Reported measurements

Researchers measured Rb2KC60 (powder, fcc, nominal composition, sample 2) and found that its unit cell is a = 14.36 Å.
Researchers measured Be3N2 (β) and found that its unit cell is a = 2.84 Å, c = 9.69 Å.
Researchers measured Nd1.1313Fe4B4 (Fe-B sublattice subcell of composite structure, 298 K) and found that its unit cell is c = 3.9 Å.
When Mn4N0.79 (Pm-3m, ε, cubic perovskite type, 293 K) is measured, the unit cell is a = 3.84 Å.
When Sc2VIr5B2 (P4/mbm, Ti3Co5B2 type, 298 K) is measured, the unit cell is a = 9.29 Å, c = 3.12 Å.
Researchers measured UBe12.9B0.1 (powder, nominal composition, same arc cast and annealed, 298 K) and found that its unit cell is a = 10.25 Å.
When NH4Cl (Pm-3m, salammoniac) is measured, the unit cell is a = 3.88 Å.
Researchers measured YFe11TiN0.8 (I4/mmm, ThMn12 type) and found that its unit cell is c = 4.81 Å.